Experimental results

Experiments find that Ir (fcc, 293 K) has a Young's modulus of 527 GPa.
Experiments find that Be (hexagonal) has a Young's modulus of 287 GPa.
Experiments find that Li0.12Na0.88TaO3 (Pnma, ceramic, orthorhombic perovskite, conventionally sintered ceramic) has a Young's modulus of 96.6 GPa.
Experiment gives Nd2Zr2O7 (293 K) a Young's modulus of 162 GPa.
Experiment gives Ti (film, evaporated film) a Young's modulus of 115 GPa.
Experiments find that KBr (Fm-3m) has a Young's modulus of 18 GPa.
Experiment gives Cr (whisker) a Young's modulus of 240 GPa.
Experiments find that Ir has a Young's modulus of 510 GPa.
Experiments find that SiC (ceramic, mixed 4H/6H, powder with 3.36 wt% O, 3.15 g/cm3) has a Young's modulus of 405 GPa.
Experiments find that Si (bulk) has a Young's modulus of 165 GPa.
Experiments find that Zr (commercially pure, grade 702, 298 K) has a Young's modulus of 99.3 GPa.
Experiments find that Al (293 K) has a Young's modulus of 69.63 GPa.
Experiments find that Fe (approximate) has a Young's modulus of 210 GPa.
Experiment gives UO2 (1363 K) a Young's modulus of 172 GPa.
Experiments find that W (along [110]) has a Young's modulus of 384.6 GPa.
Experiment gives TiN (cubic) a Young's modulus of 370 GPa.
Experiments find that Fe (approximate value) has a Young's modulus of 190 GPa.
Experiments find that AlN (film, sputtered film) has a Young's modulus of 210 GPa.
Experiment gives SiC (P63mc, 4H) a Young's modulus of 500 GPa.
Experiments find that Bi2Sr2Ca2Cu3O10 (ceramic, Bi2223, extrapolated to zero porosity, rods) has a Young's modulus of 127 GPa.
Experiment gives Ba8Cu5Si25Ge16 (clathrate, 298 K) a Young's modulus of 116 GPa.
Experiments find that KCl (forged single crystal, 298 K) has a Young's modulus of 24 GPa.
Experiment gives Si3N4 (ceramic, sintered, 298 K) a Young's modulus of 250 GPa.
Experiment gives Ti0.71Cr0.29N (film, vacuum-arc coating, 0.5 kV pulsed bias) a Young's modulus of 331 GPa.
Experiment gives U3O8 (293 K) a Young's modulus of 172.2 GPa.
Experiments find that Y2BaCuO5 (Y-211 phase in Bridgman-textured sample, 10 mN load) has a Young's modulus of 206 GPa.
Experiment gives Be (fibre or wire) a Young's modulus of 245 GPa.
Experiments find that Pt (Fm-3m, fcc) has a Young's modulus of 174 GPa.
Experiments find that Ti3AlCN (312 MAX phase) has a Young's modulus of 330 GPa.
Experiment gives Rh (Fm-3m, fcc, annealed) a Young's modulus of 386.4 GPa.
Experiments find that Fe (whisker, along its axis, 293 K) has a Young's modulus of 210 GPa.
Experiment gives Si (polycrystal) a Young's modulus of 161 GPa.